By experiment, one obtains for Fe0.92Si0.08 (α, chemical interdiffusion, for Si, 1073 to 1673 K) an activation energy of diffusion of 248.7 kJ/mol. Measurements on NbC (for Nb) yield an activation energy of diffusion of 531 kJ/mol.